Experimental results

Q: What band gap has been measured for CuInS2 (direct, 300 K)?
A: 1.5 eV.

Task: give the experimental result for HfNiSn (half-Heusler, approximate, undoped).
Answer: band gap 0.22 eV

Q: What band gap has been measured for BaGa2SiS6 (trigonal)?
A: 3.75 eV.

Q: What band gap has been measured for PbSb2S4 (zinkenite, orthorhombic, photoconductivity spectra, 300 K)?
A: 1.13 eV.

Task: give the experimental result for InAs (from linear temperature relation, 0 K).
Answer: band gap 0.44 eV

Task: give the experimental result for K2Au2SnS4 (triclinic).
Answer: band gap 2.75 eV

Q: What band gap has been measured for InP (F-43m, sphalerite, at Γ)?
A: 1.35 eV.

Q: What band gap has been measured for Si2Te3?
A: 2.2 eV.